Laboratory data

| composition | Knoop hardness [kgf/mm²], measured |
|---|---|
| AlAs | 490 |
| MgAl2O4 (ceramic, cubic spinel) | 1700 |
| MnO (Fm-3m, (100) face, NaCl type, along [100]) | 252 |
| MgSe (Fm-3m, rock salt) | 152 |
| SiO2 (amorphous, 100 g load) | 575 |
| SiC (HK-0.1, load 0.1 kgf) | 2600 |
| YbB66 (polycrystal, 100 g load) | 2410 |
| Al2O3 (monocrystalline abrasive grit, 100 g load) | 2280 |
| WC | 1800 |
| SiO2 (amorphous, fused quartz, 50 g load) | 644 |
| C (Fd-3m, diamond, listed as H100) | 8820 |
| USi3 (100 g load) | 445 |
| Si (Fd-3m, diamond, 298 K) | 950 |
| HoB66 (polycrystal, 100 g load) | 2340 |
| NaCl (rocksalt, along [100]) | 19 |
| TaB (orthorhombic) | 3100 |
| TiO2 (rutile) | 880 |
| MgO (cubic) | 1000 |
| MgF2 (polycrystal) | 576 |
| Al2O3 (ruby, Cr-doped, 1.6e19 cm-3, 300 K) | 2100 |
| ZrN (Fm-3m, NaCl type, 30 g load) | 1980 |
| C (diamond, synthetic diamond) | 7000 |
| SiO2 (amorphous, fused silica) | 580 |
| Al2O3 (single-crystal abrasive grain) | 2280 |